Laboratory data

Task: give the experimental result for SnS2 (trigonal).
Answer: standard entropy 87 J/(mol K)

Task: give the experimental result for TaF5 (C2/m, monoclinic, 298 K).
Answer: standard entropy 171.5 J/(mol K)

Q: What standard entropy has been measured for Sn (298 K)?
A: 51.2 J/(mol K).

Q: What standard entropy has been measured for Cu2SO5 (298 K)?
A: 157.3 J/(mol K).